Experimental results

formula & method & magnetic order \\
\hline
HoPd2Sn & experiment & antiferromagnetic \\
GdH0.35 (hydrogen solid solution in Gd) & experiment & ferromagnetic \\